Values from experiment

formula, source, refractive index
"CdS (P63mc, wurtzite)", lab-measured, 2.5
"CaCO3 (Pnma, at 687 nm, aragonite, greatest principal value)", lab-measured, 1.7
"SiO2 (amorphous, at 768.2 nm, fused quartz, 293 K)", lab-measured, 1.5
"LiNbO3 (at 579 nm, 5 mol% MgO-doped, Li/Nb = 0.97, in the basal plane)", lab-measured, 2.3
"FeSiO3 (at 589 nm, clinoferrosilite, synthetic, middle principal value)", lab-measured, 1.8
"SiO2 (powder, filler pigment)", lab-measured, 1.5
"Na2BaTi2(Si2O7)2 (at 589 nm, batisite, greatest principal value)", lab-measured, 1.8
"Pt(NH3)2Cl2 (at 589 nm, least principal value)", lab-measured, 1.7
KBr (infrared window material), lab-measured, 1.5
"BaBr2(H2O)2 (at 589 nm, middle principal value, 298 K)", lab-measured, 1.7
"SiC (at 589 nm, α (hexagonal, synthetic moissanite), in the basal plane)", lab-measured, 2.6
"YAlO3 (at 1064 nm, Nd-doped laser crystal, along c)", lab-measured, 1.9